Reported measurements

Q: What magnetic order has been measured for U0.5Y0.5Sb (Type I, triple-k)?
A: antiferromagnetic.

Q: What magnetic order has been measured for MnF2 (P42/mnm, tetragonal)?
A: antiferromagnetic.

Task: give the experimental result for MnO (rock-salt (manganosite)).
Answer: magnetic order antiferromagnetic

Task: give the experimental result for YBa2Cu3O6 (insulating, planar Cu moments).
Answer: magnetic order antiferromagnetic

Task: give the experimental result for TbSb (NaCl type).
Answer: magnetic order antiferromagnetic

Q: What magnetic order has been measured for Mn27Si47 (incommensurate spiral along c, itinerant)?
A: antiferromagnetic.

Q: What magnetic order has been measured for ErScO3 (orthorhombic, metastable phase)?
A: antiferromagnetic.

Q: What magnetic order has been measured for Nd (hexagonal)?
A: antiferromagnetic.

Q: What magnetic order has been measured for YbRh2Si2 (I4/mmm, ThCr2Si2 type)?
A: antiferromagnetic.

Task: give the experimental result for CeRhSi3 (tetragonal, non-centrosymmetric).
Answer: magnetic order antiferromagnetic

Q: What magnetic order has been measured for ScFe2 (P63/mmc, polycrystal, C14 MgZn2 type)?
A: ferromagnetic.

Task: give the experimental result for UGeSe.
Answer: magnetic order antiferromagnetic

Q: What magnetic order has been measured for CoCrFeNiAl0.25 (at low temperature; paramagnetic at 300 K)?
A: ferromagnetic.

Task: give the experimental result for UIr2Si2 (P4/nmm, CaBe2Ge2 type).
Answer: magnetic order antiferromagnetic

Q: What magnetic order has been measured for UMn2Ge2 (I4/mmm, ThCr2Si2 type, Mn sublattice order)?
A: ferromagnetic.

Task: give the experimental result for CsMnF3 (hexagonal, easy-plane, moments in basal plane).
Answer: magnetic order antiferromagnetic

Task: give the experimental result for NiS2 (Pa-3, pyrite).
Answer: magnetic order antiferromagnetic

Q: What magnetic order has been measured for CoTiO3 (R-3, ilmenite, A-type)?
A: antiferromagnetic.

Task: give the experimental result for HoSb (Fm-3m, NaCl type).
Answer: magnetic order antiferromagnetic

Q: What magnetic order has been measured for Y(Co0.85Al0.15)2 (Laves phase, weakly itinerant)?
A: ferromagnetic.

Q: What magnetic order has been measured for Nd0.5Ca0.5MnO3 (CE-type)?
A: antiferromagnetic.

Task: give the experimental result for Y2Fe14B (P42/mnm).
Answer: magnetic order ferromagnetic

Q: What magnetic order has been measured for Er (below 19.6 K)?
A: ferromagnetic.

Q: What magnetic order has been measured for BaFe2As2 (stripe type)?
A: antiferromagnetic.

Task: give the experimental result for CsMnCl3.
Answer: magnetic order antiferromagnetic

Task: give the experimental result for NdRhPb (P-62m, ZrNiAl type).
Answer: magnetic order antiferromagnetic

Q: What magnetic order has been measured for Ni50Mn45In5?
A: antiferromagnetic.

Task: give the experimental result for La0.5Ba0.5CoO3 (disordered perovskite).
Answer: magnetic order ferromagnetic

Q: What magnetic order has been measured for Mn0.5Zn0.5Fe2O4?
A: ferrimagnetic.

Q: What magnetic order has been measured for CrIr3 (Pm-3m, Cu3Au type (L1_2), ordered phase around 25 at.% Cr)?
A: ferromagnetic.

Q: What magnetic order has been measured for Ba2Co2Fe12O22 (Y-type)?
A: ferrimagnetic.

Q: What magnetic order has been measured for Fe2O3 (R-3c, hematite, spins parallel to c below -20 C)?
A: antiferromagnetic.